The bandgap of Nb2B5 is 0 eV, as it is metallic.

For Pd3B, the bandgap is zero.

The bandgap of BaB2O4 is 6.2 eV.

YNiBC is a metallic conductor, and has no bandgap.